In the laboratory, Gd5Al14Si (P63/mmc, Ni3Sn type, high-temperature phase) shows a unit cell of a = 6.3 Å, c = 4.59 Å.
In the laboratory, AgCaSb (NiTiSi type) shows a unit cell of a = 7.71 Å, b = 4.59 Å, c = 8.39 Å.
In the laboratory, ZrMn2 (P63/mmc, MgZn2 type (C14)) shows a unit cell of c = 8.24 Å.
According to lab measurements, NaPr(SO4)2(H2O) (powder, hexagonal) has a unit cell of a = 6.95 Å.